- La0.1Y0.26Ca0.46Sr0.18MnO3 (polycrystal, orthorhombic): unit cell (lab-measured) a = 5.386 Å, b = 5.369 Å, c = 7.55 Å
- UPTe (I4/mmm, UGeTe type): unit cell (lab-measured) a = 4.1 Å, c = 17.026 Å
- Kr (solid): unit cell (lab-measured) a = 5.69 Å
- As (R-3m, α (A7), hexagonal axes): unit cell (lab-measured) a = 3.76 Å, c = 10.55 Å
- Al11CuTi4 (low-temperature tetragonal): unit cell (lab-measured) a = 3.901 Å, c = 16.6 Å
- Ca5(PO4)3(OH) (hydroxylapatite, synthetic): unit cell (lab-measured) a = 9.418 Å
- Ta2O5 (β, orthorhombic): unit cell (lab-measured) a = 6.192 Å
- Ca2Al2SiO7 (P-421m, gehlenite): unit cell (lab-measured) a = 7.717 Å, c = 5.086 Å
- Al102Re24Si12 (Pm-3, powder, MI-type 1/1-1/1-1/1 approximant): unit cell (lab-measured) a = 12.86 Å
- Ti5Si3 (P63/mcm, Mn5Si3 type): unit cell (lab-measured) c = 5.139 Å
- H3NBH3 (tetragonal (high-temperature)): unit cell (lab-measured) c = 5.027 Å
- Sr3(PO4)2: unit cell (lab-measured) a = 5.39 Å, c = 19.79 Å
- Ti0.88Al0.06Ga0.06 (α (hcp), annealed at 1270 C for 3 h): unit cell (lab-measured) a = 2.923 Å, c = 4.673 Å
- Sr11Mg2Si10: unit cell (lab-measured) a = 19.744 Å, b = 4.754 Å, c = 14.841 Å
- MnSeO4 (β, ZnSO4 type): unit cell (lab-measured) c = 7.033 Å
- Cu2(NH4)2P6O18(H2O)8 (triclinic cell): unit cell (lab-measured) a = 7.413 Å, b = 9.234 Å, c = 9.634 Å